Measured properties

When Th (measured at about half the Debye temperature) is measured, the Debye temperature is 163 K. Researchers measured AgBr (elastic) and found that its Debye temperature is 135 K. Researchers measured Mo (calorimetric) and found that its Debye temperature is 460 K. Researchers measured ZnSe (F-43m, zincblende, low-temperature limit, calorimetric) and found that its Debye temperature is 271 K. When Bi (fitted where Cv is about half the Dulong-Petit value, calorimetric) is measured, the Debye temperature is 120 K. When Hf26Nb25Ta25Zr24 (Im-3m, calorimetric) is measured, the Debye temperature is 224 K. Researchers measured RbCl (low-temperature limit, calorimetric) and found that its Debye temperature is 165 K. Researchers measured Y2C3 (I-43d, Pu2C3 type) and found that its Debye temperature is 530 K. Researchers measured Fe (α, average of literature values from different methods) and found that its Debye temperature is 418 K. When MgB2 (from zero-field background analysis, calorimetric) is measured, the Debye temperature is 750 K. Researchers measured PrNi5 (hexagonal) and found that its Debye temperature is 230 K. When KBr (extrapolated to 0 K, calorimetric, 0 K) is measured, the Debye temperature is 174 K. When Cr (from specific heat between half and 1.5 times theta, calorimetric) is measured, the Debye temperature is 405 K. When KCl (calorimetric) is measured, the Debye temperature is 230 K. Researchers measured Ca (fit where heat capacity is half the Dulong-Petit value, calorimetric) and found that its Debye temperature is 230 K. Researchers measured Zn (low-temperature limit, electronic term subtracted, calorimetric) and found that its Debye temperature is 303 K. When Na (resistivity) is measured, the Debye temperature is 200 K. Researchers measured Ca (Fm-3m, fcc) and found that its Debye temperature is 234 K. Researchers measured Nb (extrapolated to infinite temperature) and found that its Debye temperature is 250 K. Researchers measured Ca (fit at T near theta/2, calorimetric) and found that its Debye temperature is 230 K. When Al (calorimetric, 1 to 20 K) is measured, the Debye temperature is 418 K. Researchers measured Ba8Cu16P30 (type-I clathrate, calorimetric) and found that its Debye temperature is 235 K. When ZnO (elastic, 298 K) is measured, the Debye temperature is 419 K. When Pd77.5Si16.5Cu6 (amorphous, metallic glass, from sound velocities, elastic) is measured, the Debye temperature is 249 K.